## Cu (polycrystal)
Experimental results
density: 8.86 g/cm³

## Bi4PbTe7 (P-3m1, kochkarite, measured specific gravity, natural mineral)
Experimental results
density: 7.94 g/cm³

## GaN (P63mc, wurtzite)
Experimental results
density: 6.085 g/cm³

## W2C (hexagonal)
Experimental results
density: 17.34 g/cm³

## SrC2 (cubic, theoretical)
Experimental results
density: 3.04 g/cm³

## Na5Mo(CN)7(H2O)10 (P-1)
Experimental results
density: 1.84 g/cm³

## F2O2 (solid, 108 K)
Experimental results
density: 1.912 g/cm³

## Pb(OH)Cl (laurionite)
Experimental results
density: 6.24 g/cm³

## Ce2Ba3(CO3)5F2 (barium-parisite (cebaite), hexagonal, natural mineral, Ce about half of rare earths, rest mainly La and Nd)
Experimental results
density: 4.46 g/cm³

## Ca2Al2SiO7 (tetragonal)
Experimental results
density: 3.04 g/cm³

## Ti3GeC2 (312 MAX phase)
Experimental results
density: 5.6 g/cm³

## TmB66 (cubic, theoretical density)
Experimental results
density: 2.73 g/cm³

## Pd (extrapolated to 0 K, 0 K)
Experimental results
density: 12.132 g/cm³

## Nd3Ga5SiO14 (P321, langasite, X-ray density)
Experimental results
density: 6.013 g/cm³

## AsSbS3 (P21/c, getchellite)
Experimental results
density: 3.92 g/cm³

## Ru
Experimental results
density: 12 g/cm³